For ZnCr2Se4, $E_g$ = 1.28 eV. For Bi2CrO6, $E_g$ = 2.05 eV. For CrBe12, the band gap is zero. Cr3B2 is a metal, with no band gap.